Reported measurements

formula	work function (experimental) [eV]
Te	4.8
LaB6 ((110) face)	2.5
LaB6 (polycrystal, effective work function, extrapolated to zero porosity, 1773 K)	2.76
Cs (mean of literature values)	1.89
Pb (mean of literature values)	4.02
Ag ((110) face)	4.19
Mo	4.57
Ag (film, epitaxial layer)	4.52
Si (approximate, depends on doping)	4.8
Mo (film, film on glass)	4.21
Ag (effective work function)	4.08
Ni (Fm-3m, (001) face, fcc)	5.22
Pt (Richardson plot value, not corrected for temperature dependence, 1700 to 2100 K)	5.32
Mg (film, film on quartz)	3.66
Ni	5.15
YBa2Cu3O7 (approximate)	6.1